Fe (self-diffusion, for Fe) | measured | activation energy of diffusion 240 kJ/mol
TiAl (P4/mmm, L1_0, for Cr) | measured | activation energy of diffusion 350 kJ/mol
Cu0.983Sn0.017 (polycrystal, for Cu, 1005 to 1145 K) | measured | activation energy of diffusion 170 kJ/mol
Zr0.9902Fe0.0098 (polycrystal, for Zr, 1258 to 1518 K) | measured | activation energy of diffusion 149.04 kJ/mol
Fe0.75Pt0.25 (polycrystal, for Pt, 1053 to 1693 K) | measured | activation energy of diffusion 265 kJ/mol
Zn (for Zn) | measured | activation energy of diffusion 94 kJ/mol
W (for C) | measured | activation energy of diffusion 169 kJ/mol
Mg (P63/mmc, hcp (A3), for Mg, in the basal plane, 733 to 900 K) | measured | activation energy of diffusion 136 kJ/mol
Au (dilute, for Al) | measured | activation energy of diffusion 144 kJ/mol
Ge (Fd-3m, diamond cubic, for Ge) | measured | activation energy of diffusion 324.5 kJ/mol
Fe (α, for Sb, 1040 to 1173 K) | measured | activation energy of diffusion 270 kJ/mol
Al0.2380Ni0.7620 (polycrystal, for Ni, 1273 to 1623 K) | measured | activation energy of diffusion 306.3 kJ/mol
Cr (for Mo, 1373 to 1673 K) | measured | activation energy of diffusion 243 kJ/mol
Ti (β, high-temperature term of two-exponential fit, for Ti, 1170 to 1800 K) | measured | activation energy of diffusion 250 kJ/mol
Ag (polycrystal, for Tl, 918 to 1073 K) | measured | activation energy of diffusion 158.7 kJ/mol
Ti (polycrystal, β, for C, 1223 to 1923 K) | measured | activation energy of diffusion 79.1 kJ/mol
Fe (Fm-3m, γ (A1), representative literature value, for Fe) | measured | activation energy of diffusion 270 kJ/mol
Au (for Ni, 700 to 950 K) | measured | activation energy of diffusion 176 kJ/mol
Fe (austenite (γ), for Ti) | measured | activation energy of diffusion 251.2 kJ/mol
Ni0.9514Ti0.0486 (polycrystal, for Ni, 1202 to 1501 K) | measured | activation energy of diffusion 282.6 kJ/mol
MgO (for Ba, 1501 to 1695 K) | measured | activation energy of diffusion 319.9 kJ/mol
Zr (β, chemical diffusion, dilute solute, for C, 1173 to 1523 K) | measured | activation energy of diffusion 111.8 kJ/mol
Ni0.93Sn0.07 (polycrystal, chemical interdiffusion, for Sn, 1223 to 1473 K) | measured | activation energy of diffusion 250 kJ/mol
Fe0.6Pt0.4 (polycrystal, for Pt, 1053 to 1693 K) | measured | activation energy of diffusion 289.7 kJ/mol
Ni3Al (Pm-3m, L1_2, for Ge) | measured | activation energy of diffusion 368 kJ/mol
Fe0.2471Ni0.7529 (polycrystal, for Fe, 1298 to 1548 K) | measured | activation energy of diffusion 299.1 kJ/mol
U0.9Mo0.1 (for U, 1073 to 1313 K) | measured | activation energy of diffusion 138 kJ/mol
Mo (chemical diffusion, solid solution range, for N, 1573 to 2273 K) | measured | activation energy of diffusion 108.9 kJ/mol
Ni0.79Co0.21 (for Co, 1436 to 1666 K) | measured | activation energy of diffusion 255.8 kJ/mol
Se (hexagonal, for Se, in the basal plane, 425 to 488 K) | measured | activation energy of diffusion 135.1 kJ/mol
Ag (for Ge, 943 to 1123 K) | measured | activation energy of diffusion 153 kJ/mol
Cr0.384Ni0.616 (polycrystal, for Fe, 1286 to 1536 K) | measured | activation energy of diffusion 287.3 kJ/mol